- Ba0.917Ca0.083TiO3 (ceramic, poled, low signal, 298 K): piezoelectric coefficient e33 (experimental) 13.5 C/m²
- BeO (hexagonal): piezoelectric coefficient e33 (experimental) 0.092 C/m²
- LiGaO2 (orthorhombic, class 2mm): piezoelectric coefficient e33 (experimental) 0.9 C/m²
- Na0.5K0.5NbO3 (ceramic, poled, low signal, 298 K): piezoelectric coefficient e33 (experimental) 9.8 C/m²
- AlN (film, c-axis oriented sputtered film, 298 K): piezoelectric coefficient e33 (experimental) 1.48 C/m²
- LiNbO3: piezoelectric coefficient e33 (experimental) 1.72 C/m²
- CdS (hexagonal, class 6mm): piezoelectric coefficient e33 (experimental) 0.44 C/m²
- LiNbO3: piezoelectric coefficient e33 (experimental) 1.894 C/m²
- (Pb0.94Sr0.06)(Ti0.47Zr0.53)O3 (ceramic, poled ceramic): piezoelectric coefficient e33 (experimental) 15.1 C/m²